PbS (Fm-3m, B1, 300 K) | lab-measured | heat capacity 11.75 cal/(mol K)